composition, source, refractive index
"SnO2 (film, mean over transparent range 0.35-10 um)", experimental, 1.9
"Ni (film, at 2500 nm, indicative, varies with preparation)", experimental, 4.042
"Fe3Si4O10(OH)2 (at 589 nm, minnesotaite, synthetic, least principal value)", experimental, 1.586
"MnSiO3 (amorphous, at 589 nm, glass)", experimental, 1.7
"LiAlFPO4 (at 589 nm, amblygonite, middle principal value)", experimental, 1.6
"NaNO3 (ordinary ray, in the basal plane)", experimental, 1.5854
"Na7(AsO4)2F(H2O)19 (at 671 nm, cubic, Li light)", experimental, 1.4657
"CdCl2(H2O)2.5 (monoclinic, anisotropic crystal)", experimental, 1.6513